NaHAs2O6 (octahedral As, bridging O, equatorial, for As-O) was studied experimentally, and its bond length equals 1.8 Å.
NaI (for Na-I) was studied experimentally, and its bond length equals 3.24 Å.
Bi2Te2S (for Bi-S) was studied experimentally, and its bond length equals 3.06 Å.
As measured, SnTe (for Sn-Te) is found to have a bond length of 3.15 Å.
Yb3Fe5O12 (Ia-3d, garnet, tetrahedral Fe site, for Fe-O, 673 K) was studied experimentally, and its bond length equals 1.85 Å.
As measured, MnS (Fm-3m, rock salt, for Mn-S) is found to have a bond length of 2.594 Å.
KBaBP2O8 (I-42d, shortest, site shared by disordered K and Ba, for Ba-O) was studied experimentally, and its bond length equals 2.721 Å.
As measured, H2O (ice, covalent O-H bond, for O-H) is found to have a bond length of 1.01 Å.
As measured, TlI3 (Pnma, shorter bond of asymmetric triiodide, for I-I, 300 K) is found to have a bond length of 2.826 Å.
TiO2 (P42/mnm, rutile, 4 of 6 bonds, for Ti-O) was studied experimentally, and its bond length equals 1.944 Å.
As measured, Tl0.96Ba2NdCu2O6.96 (for Nd-O) is found to have a bond length of 2.475 Å.
EuB6 (Pm-3m, CaB6 type, for B-B) was studied experimentally, and its bond length equals 1.73 Å.
Bi2Se3 (for Bi-Se) was studied experimentally, and its bond length equals 2.86 Å.
As measured, CuO (tenorite, other two of four square-planar bonds, for Cu-O) is found to have a bond length of 1.96 Å.
BiFeO3 (R3c, rhombohedral, longer Fe-O bond, for Fe-O, 298 K) was studied experimentally, and its bond length equals 2.105 Å.
Cs2B18O28 (P2221, β, mean, external bonds of boroxol ring 1, for B-O, 298 K) was studied experimentally, and its bond length equals 1.333 Å.
FeS (P-62c, troilite, for Fe-S) was studied experimentally, and its bond length equals 2.359 Å.
As measured, TiO2 (Pbca, brookite, mean over coordination polyhedron, for Ti-O) is found to have a bond length of 1.96 Å.
Co (for Co-Co) was studied experimentally, and its bond length equals 2.499 Å.
KMnCl3(H2O)2 (P-1, triclinic, O1 site, for Mn-O) was studied experimentally, and its bond length equals 2.182 Å.
As measured, Na(NH3)2.3C26.9 (stage 2 graphite intercalation compound, in-plane, for C-C) is found to have a bond length of 1.4264 Å.
As measured, K2Ba(S6O6)2 (terminal S-SO3 bonds, for S-S) is found to have a bond length of 2.1 Å.
As measured, P (Hittorf's phosphorus, monoclinic, mean of bond lengths, for P-P) is found to have a bond length of 2.219 Å.
As measured, C (wurtzite, average over the four bonds, for C-C) is found to have a bond length of 1.54 Å.
As measured, FeSb2 (Pnnm, marcasite, four of the six metal-anion distances, for Fe-Sb) is found to have a bond length of 2.6 Å.
NaB3O5 (β, 7-coordinate Na site, for Na-O) was studied experimentally, and its bond length equals 2.57 Å.
As measured, KMg3AlSi3O10(OH)2 (phlogopite, for Mg-O) is found to have a bond length of 2.06 Å.
As measured, Hg (rhombohedral, for Hg-Hg) is found to have a bond length of 3 Å.
MnAlF5 (Ama2, to F(1) site, for Al-F) was studied experimentally, and its bond length equals 1.79 Å.
As measured, Ba0.9K0.1BiO3 (Imma, powder, orthorhombic perovskite, Ibmm, shorter of two Bi-O distances, for Bi-O, 300 K) is found to have a bond length of 2.17 Å.
Ge (Fd-3m, diamond, from lattice constant, for Ge-Ge, 298 K) was studied experimentally, and its bond length equals 2.45 Å.
H3BO3 (P-1, sassolite, triclinic, for B-O) was studied experimentally, and its bond length equals 1.36 Å.